Reported measurements

Researchers measured Mg2Ge (300 K) and found that its unit cell is a = 6.38 Å.

When LiAl0.1Co0.9O2 (R-3m, powder, layered α-NaFeO2 type, annealed at 800 °C) is measured, the unit cell is c = 14.058 Å.